Measured properties

When Mg2SiO4 (Pnma, forsterite, isotropic average from elastic moduli, 298 K) is measured, the transverse speed of sound is 5 km/s.
Researchers measured MgSiO3 (R-3, akimotoite) and found that its transverse speed of sound is 5.89 km/s.
When Cu is measured, the transverse speed of sound is 2.11 km/s.
When KCoF3 (Pm-3m, perovskite, Hill average of measured single-crystal constants, 298 K) is measured, the transverse speed of sound is 3.108 km/s.
Researchers measured La (293 K) and found that its transverse speed of sound is 1.486 km/s.
Researchers measured (Mn0.02Fe0.64Mg0.23Ca0.11)3Al2Si3O12 (Ia-3d, garnet, displacement along [1-10], along [110]) and found that its transverse speed of sound is 4.92 km/s.
When KNa3Al4Si4O16 (nepheline, hexagonal, Hill average from measured single-crystal stiffnesses, 298 K) is measured, the transverse speed of sound is 3.594 km/s.
Researchers measured Tl3VS4 (I-43m, cubic, polarised along <110>, along [110]) and found that its transverse speed of sound is 1.6 km/s.
When InSb (293 K) is measured, the transverse speed of sound is 1.91 km/s.
Researchers measured CaF2 (Fm-3m, fluorite) and found that its transverse speed of sound is 3.62 km/s.
Researchers measured Mg1.6Fe0.4SiO4 (Pnma, olivine, 298 K) and found that its transverse speed of sound is 4.64 km/s.
Researchers measured MgO(Al2O3)3.5 (spinel, polarised along [1-10], along [110], 293 K) and found that its transverse speed of sound is 4.5 km/s.
When KMg3AlSi3O10(OH)2 (phlogopite, displacement along [001]; density 2.82 g/cm3, along [100]) is measured, the transverse speed of sound is 1.52 km/s.
Researchers measured CrFeCoNi (polycrystal, fcc) and found that its transverse speed of sound is 3.22 km/s.
Researchers measured Fe2.28Mg0.63Ca0.09Al2Si3O12 (Ia-3d, garnet, polarised along [001], along [110]) and found that its transverse speed of sound is 4.714 km/s.
Researchers measured GaAs (cubic) and found that its transverse speed of sound is 3 km/s.
When BaSO4 (barite, isotropic polycrystal average) is measured, the transverse speed of sound is 2.27 km/s.
Researchers measured H2O (polycrystal, ice) and found that its transverse speed of sound is 1.92 km/s.
Researchers measured NaBi(MoO4)2 (scheelite type, quasi-transverse mode, along [101]) and found that its transverse speed of sound is 2.45 km/s.
Researchers measured SiC and found that its transverse speed of sound is 7.49 km/s.
When C (Fd-3m, diamond, type I, along [110], 300 K) is measured, the transverse speed of sound is 12.8 km/s.
Researchers measured MgSiO3 (perovskite, isotropic aggregate value) and found that its transverse speed of sound is 6.7 km/s.
When Ge (along [110], 300 K) is measured, the transverse speed of sound is 3.5425 km/s.
Researchers measured Cu (commercial purity, copper 110) and found that its transverse speed of sound is 2.26 km/s.